CdMo6S8 (Chevrel) by measurement -> superconducting temperature 1.5 K
La1.85Ba0.15CuO4 (onset, nominal oxygen content) by measurement -> superconducting temperature 35 K
Pb by measurement -> superconducting temperature 7.17 K
Tl2Ba2CaCu2O8 (powder, O8-delta, oxygen reduced by Ar anneal at 600 C) by measurement -> superconducting temperature 85 K
NbN0.838 (powder, 45.6 at.% N, nitrided pressed powder) by measurement -> superconducting temperature 13.68 K
Bi (amorphous, film) by measurement -> superconducting temperature 6 K
YBa2Cu3O7 (film, oxygen content 7-delta) by measurement -> superconducting temperature 89.3 K
Sm1.2Ba1.8Cu3O7.09 (tetragonal 1-2-3, zero resistance) by measurement -> superconducting temperature 29 K
In0.98Pb0.02 (mean free path 145 nm) by measurement -> superconducting temperature 3.477 K
SnMo6S8 (Chevrel phase) by measurement -> superconducting temperature 14.2 K
YBa2(Cu0.98Zn0.02)3O7 by measurement -> superconducting temperature 60 K
LuRh5 by measurement -> superconducting temperature 0.49 K
Zn (zero magnetic field, EPT-76 scale) by measurement -> superconducting temperature 0.851 K
HgBa2Ca2Cu3O8 (oxygen excess delta) by measurement -> superconducting temperature 133 K
Nb3Sn (fast-neutron irradiated 4x10^20 cm^-2, annealed 650 C) by measurement -> superconducting temperature 11.35 K
Ba0.84K0.16Fe2As2 (approximate, NMR in about 9 T) by measurement -> superconducting temperature 20 K
B2Ir3Th (hP6 (CaCu5)) by measurement -> superconducting temperature 2.09 K
V3Ga0.1Sn0.9 (Pm-3n, beta-W, approximate) by measurement -> superconducting temperature 4 K
YB6 (film, sputtered on sapphire) by measurement -> superconducting temperature 7.16 K
C (polycrystal, diamond, heavily boron-doped, 5e21 B per cm3, resistive onset) by measurement -> superconducting temperature 4 K
NaFeAs (111-type) by measurement -> superconducting temperature 9 K
SiC (polycrystal, 1.9e+21 carriers per cm³, heavily boron-doped, p-type; mixed 3C and 6H sample with unreacted Si) by measurement -> superconducting temperature 1.45 K
Ti (hexagonal) by measurement -> superconducting temperature 0.39 K
La3Se4 by measurement -> superconducting temperature 7.4 K
DyMo6S8 (nominal Dy content 1.0 to 1.2) by measurement -> superconducting temperature 2.05 K
Nb (film, 10 nm thick, 140 nm wide microbridge; transition width about 1 K) by measurement -> superconducting temperature 5 K
Bi2Sr2Ca2Cu3O10 (film, Bi-2223, zero resistance) by measurement -> superconducting temperature 110 K
PdTe2 (P-3m1, C6, unannealed) by measurement -> superconducting temperature 1.46 K
Nb0.8Au0.2 (Pm-3n, A15, arc-melted) by measurement -> superconducting temperature 8.4 K
NbC (Fm-3m, rocksalt) by measurement -> superconducting temperature 10.95 K
La1.86Sr0.14CuO4 (oxygen-deficient, vacuum annealed at 550 C for 9 days) by measurement -> superconducting temperature 29.7 K
Ti0.985Rh0.015 (α martensite, as-cast) by measurement -> superconducting temperature 1.6 K